Laboratory data

MnAl4 | measured | microindentation hardness 560 kgf/mm²
Fe (film, thick vapour deposit, 298 K) | measured | microindentation hardness 250 kgf/mm²